{"formula": "AgFe2S3 (sternbergite)", "source": "measured", "unit cell": "a = 11.6 Å, b = 12.675 Å, c = 6.63 Å"}
{"formula": "NiO (film, cubic, oxide layer on Ni, slightly Ni-deficient, 283 K)", "source": "measured", "unit cell": "a = 4.179 Å"}
{"formula": "CuMgAs (P4/nmm, C38)", "source": "measured", "unit cell": "a = 3.953 Å, c = 6.225 Å"}
{"formula": "Li4GeO4 (orthorhombic, Bmmb setting, Z = 4)", "source": "measured", "unit cell": "a = 7.76 Å, b = 6.05 Å, c = 7.36 Å"}
{"formula": "Sm2PbSe4 (cubic)", "source": "measured", "unit cell": "a = 8.909 Å"}
{"formula": "Tl2Ga2GeSe6 (tetragonal)", "source": "measured", "unit cell": "a = 8.077 Å, c = 6.257 Å"}
{"formula": "TiFe", "source": "measured", "unit cell": "a = 2.975 Å"}
{"formula": "Ba2NaNb5O15 (orthorhombic, a and b nearly equal, given as one value)", "source": "measured", "unit cell": "a = 17.609 Å, b = 17.609 Å"}
{"formula": "Cs2MnNiF6 (R-3m, 12L elpasolite, Cs2NaCrF6 type)", "source": "measured", "unit cell": "a = 6.201 Å, c = 29.99 Å"}
{"formula": "Li3NiMnCoO6 (film, layered, epitaxial on Al2O3(0001), grown at 600 C, 100 mTorr O2)", "source": "measured", "unit cell": "c = 14.24 Å"}
{"formula": "Ca3AlAs3 (orthorhombic)", "source": "measured", "unit cell": "a = 12.212 Å, b = 4.201 Å, c = 13.434 Å"}
{"formula": "CdIn2S4 (Fd-3m, spinel)", "source": "measured", "unit cell": "a = 10.819 Å"}
{"formula": "Na2V6O16(H2O)3 (barnesite)", "source": "measured", "unit cell": "a = 12.17 Å, b = 3.602 Å, c = 7.78 Å"}
{"formula": "Ca5Nb2TiO12 (ceramic, orthorhombic perovskite)", "source": "measured", "unit cell": "a = 5.51 Å, b = 7.907 Å, c = 5.688 Å"}
{"formula": "K2Pt(OH)6 (R-3, Na2Sn(OH)6 type)", "source": "measured", "unit cell": "a = 6.41 Å"}
{"formula": "MgAl(SO4)2F(H2O)18 (wilcoxite)", "source": "measured", "unit cell": "a = 14.9 Å, b = 6.65 Å, c = 6.77 Å"}
{"formula": "ErCrO3 (orthorhombic)", "source": "measured", "unit cell": "b = 5.514 Å"}
{"formula": "SmBaSrCu3O6.9 (tetragonal, oxygen content approximate)", "source": "measured", "unit cell": "c = 11.591 Å"}
{"formula": "TaC (face-centred cubic)", "source": "measured", "unit cell": "a = 4.45 Å"}
{"formula": "KPb2(CO3)2F (P63/mmc)", "source": "measured", "unit cell": "a = 5.3 Å, c = 13.93 Å"}
{"formula": "HoBa2Cu3O7 (orthorhombic)", "source": "measured", "unit cell": "a = 3.822 Å, b = 3.888 Å, c = 11.67 Å"}
{"formula": "LaCl (R-3m, ZrBr type)", "source": "measured", "unit cell": "a = 4.103 Å, c = 27.596 Å"}
{"formula": "Fe3Al (A2, referred to the A2 (bcc) cell, 224.15 K)", "source": "measured", "unit cell": "a = 2.893 Å"}
{"formula": "EuOBr (P4/nmm, PbFCl type)", "source": "measured", "unit cell": "c = 8.015 Å"}
{"formula": "KAlSi2O6 (leucite, tetragonal, approximate, 298 K)", "source": "measured", "unit cell": "a = 13 Å, c = 13.7 Å"}
{"formula": "SrTiO3 (perovskite, cubic or pseudocubic perovskite cell; oxygen content given as 3-x)", "source": "measured", "unit cell": "a = 3.89 Å"}
{"formula": "FeAs (westerveldite, Pnam setting)", "source": "measured", "unit cell": "a = 5.44 Å, b = 6.026 Å, c = 3.371 Å"}
{"formula": "CdLiPO4 (olivine type, Pna21 setting)", "source": "measured", "unit cell": "a = 10.713 Å, b = 4.801 Å, c = 6.284 Å"}
{"formula": "Cu3.17Si (P-3m1)", "source": "measured", "unit cell": "a = 4.06 Å, c = 7.33 Å"}
{"formula": "Ti6O11 (triclinic, A-1 setting, 298 K)", "source": "measured", "unit cell": "a = 5.566 Å, b = 7.144 Å, c = 24.066 Å"}
{"formula": "CdTeO3 (orthorhombic, Pnma setting)", "source": "measured", "unit cell": "a = 7.458 Å, b = 14.522 Å, c = 11.046 Å"}
{"formula": "CuZn(TeO3)Cl2 (123 K)", "source": "measured", "unit cell": "a = 10.19 Å, b = 15.539 Å, c = 7.451 Å"}